Measured properties

CaSO4 (anhydrite, approximate value for rock-forming mineral) by measurement -> thermal conductivity 4.8 W/(m K)
Mg2Si (Fm-3m, antifluorite) by measurement -> thermal conductivity 8 W/(m K)
AlN (ceramic, hot pressed) by measurement -> thermal conductivity 180 W/(m K)
Al2O3 (ceramic, sample density 3.8 g/cm3, 373 K) by measurement -> thermal conductivity 30 W/(m K)
Au (99.98% pure, 273.15 K) by measurement -> thermal conductivity 294.24 W/(m K)
Si3N4 (ceramic, sintered with YbH2 additive, 24 h at 1900 °C) by measurement -> thermal conductivity 131.15 W/(m K)
Y3Al5O12 (Yb-doped laser crystal) by measurement -> thermal conductivity 13 W/(m K)
Nb4AlC3 (ceramic, highly oriented (textured) sample, in the basal plane) by measurement -> thermal conductivity 21.2 W/(m K)
Si0.8Ge0.2 (polycrystal, p-type, before nanostructuring, total, 1073 K) by measurement -> thermal conductivity 4.1 W/(m K)
SiC (ceramic, sintered, density 2.98 g/cm3, 873 K) by measurement -> thermal conductivity 39 W/(m K)
TiNiSn (F-43m, half-Heusler, cast, lattice part, electronic part subtracted by Wiedemann-Franz, 298 K) by measurement -> thermal conductivity 6.9 W/(m K)
Ho (500 K) by measurement -> thermal conductivity 18 W/(m K)